Measured properties

compound & method & magnetic order \\
\hline
Fe2O3 (R-3c, α (hematite), collinear below 260 K, canted above) & experiment & antiferromagnetic \\